Laboratory data

composition, source, standard entropy [J/(mol K)]
"NaI (cubic, 298 K)", measured, 99